Reported measurements

CaB2O(OH)6(H2O)2 (P-1, at 589 nm, pentahydroborite, middle principal value) by measurement -> refractive index 1.536
Ca(VO)Si4O10(H2O)4 (Pnma, at 589 nm, cavansite, sample from India, middle principal value) by measurement -> refractive index 1.545
Pr2(SO4)3(H2O)8 (at 589 nm, monoclinic, least principal value) by measurement -> refractive index 1.54
LiGaO2 (at 620 nm, orthorhombic, along b) by measurement -> refractive index 1.7311
SiO2 (amorphous, at 589 nm, Type III, wet synthetic) by measurement -> refractive index 1.4585
CsI (at 1500 nm, 293 K) by measurement -> refractive index 1.7494
CaCO3 (at 589 nm, chalk, in the basal plane) by measurement -> refractive index 1.66
As40Se60 (amorphous, film, at 632.8 nm, after halogen lamp exposure) by measurement -> refractive index 3.155
SiC (at 589 nm, greatest principal value) by measurement -> refractive index 2.69
Mg3(PO4)2(H2O)8 (at 589 nm, greatest principal value) by measurement -> refractive index 1.543
(NH4)2Mn(SO4)2(H2O)6 (at 656.3 nm, middle principal value, 298 K) by measurement -> refractive index 1.4815
Sr (at 589 nm) by measurement -> refractive index 0.6